Task: give the experimental result for TiC (all valence electrons, small momentum transfer).
Answer: bulk plasmon energy 24 eV

Q: What bulk plasmon energy has been measured for In2O3 (loss from In 3d3/2 line)?
A: 19 eV.

Task: give the experimental result for Cr.
Answer: bulk plasmon energy 25 eV

Task: give the experimental result for GaSe.
Answer: bulk plasmon energy 16 eV

Q: What bulk plasmon energy has been measured for NaI?
A: 13 eV.

Q: What bulk plasmon energy has been measured for BeO?
A: 29 eV.

Task: give the experimental result for B.
Answer: bulk plasmon energy 23 eV

Task: give the experimental result for Ge (crystalline).
Answer: bulk plasmon energy 16 eV

Q: What bulk plasmon energy has been measured for Ni?
A: 22 eV.

Q: What bulk plasmon energy has been measured for Ag (film, transmission minimum, agrees with electron energy loss)?
A: 3.8 eV.

Task: give the experimental result for C (amorphous, film, low-loss peak, 5 eV resolution, about 20 nm thick).
Answer: bulk plasmon energy 24 eV